In the laboratory, TiB2 (hexagonal) shows a Young's modulus of 574 GPa. In the laboratory, BaF2 shows a Young's modulus of 65.8 GPa. According to lab measurements, C (Fd-3m, diamond, type IIa) has a Young's modulus of 1050 GPa. In the laboratory, Y2O3 shows a Young's modulus of 171.5 GPa. In the laboratory, SiO2 (amorphous, fused silica) shows a Young's modulus of 66 GPa. According to lab measurements, Al has a Young's modulus of 69.9 GPa. According to lab measurements, Al2O3 (ceramic, sintered, 99.9% pure) has a Young's modulus of 400 GPa. In the laboratory, Cr2GeC shows a Young's modulus of 245 GPa. According to lab measurements, Be (298 K) has a Young's modulus of 307.7 GPa. In the laboratory, MgAl2O4 (Fd-3m, ceramic, spinel, 298 K) shows a Young's modulus of 238 GPa. According to lab measurements, Fe has a Young's modulus of 203 GPa. In the laboratory, Ti (α, 293 K) shows a Young's modulus of 108 GPa. In the laboratory, Al2O3 (ceramic, 99.7% alumina, bulk density 3.88 g/cm3) shows a Young's modulus of 366 GPa. According to lab measurements, MgAl2O4 (Fd-3m, ceramic, spinel) has a Young's modulus of 277 GPa. According to lab measurements, Ni (fcc, derived from single-crystal elastic constants, along [110]) has a Young's modulus of 233 GPa. According to lab measurements, SiO2 (amorphous, film, plasma-enhanced CVD from silane) has a Young's modulus of 60 GPa.